Reported measurements

As measured, EuCO3 (aragonite) is found to have a unit cell of a = 8.45 Å, b = 6.05 Å, c = 5.1 Å. As measured, Hg0.8Mo0.2Ba2CuO4.4 (powder, 1201) is found to have a unit cell of a = 3.882 Å, c = 9.378 Å. As measured, Zr3.5V2.5N (Fd-3m, eta (filled Ti2Ni type)) is found to have a unit cell of a = 12.15 Å. As measured, Cu3(CO3)2(OH)2 (azurite) is found to have a unit cell of a = 5 Å, b = 5.85 Å, c = 10.35 Å. As measured, Mg2NiH4 (monoclinic, low-temperature form, below 250 C) is found to have a unit cell of a = 6.497 Å, b = 6.414 Å, c = 6.601 Å. As measured, EuNi0.35Ge1.65 (P6/mmm, AlB2 type) is found to have a unit cell of a = 4.169 Å, c = 4.48 Å. As measured, Co4(NO3)2(OH)6 (C6) is found to have a unit cell of a = 3.18 Å, c = 6.97 Å. LaS2 (low-temperature monoclinic, monoclinic angle is gamma, unique axis c) was studied experimentally, and its unit cell equals a = 8.27 Å, b = 8.21 Å, c = 4.21 Å. As measured, Lu4CoB13 (P4/mnc, 298 K) is found to have a unit cell of a = 7.203 Å, c = 6.749 Å. CaSiO3 (pseudowollastonite, four-layer polytype) was studied experimentally, and its unit cell equals a = 6.839 Å, b = 11.87 Å, c = 19.631 Å. As measured, Tm2S3 (I-43d, defect Th3P4 type) is found to have a unit cell of a = 8.223 Å. As measured, SrGa12O19 (P63/mmc, magnetoplumbite) is found to have a unit cell of a = 5.793 Å, c = 22.812 Å. Ba(Co0.5W0.5)O3 ((NH4)3FeF6 type) was studied experimentally, and its unit cell equals a = 8.098 Å. As measured, YbC2 (I4/mmm, CaC2 type, along a) is found to have a unit cell of a = 3.637 Å. Al13Co4 (orthorhombic tau^2-Al13Co4 (II)) was studied experimentally, and its unit cell equals a = 76 Å, b = 8.1 Å, c = 32 Å. Fe2O3 (δ, hexagonal) was studied experimentally, and its unit cell equals a = 5.1 Å, c = 4.42 Å.